Bandgap
- AlAs: 2.16 eV
- Ni3Al: 0 eV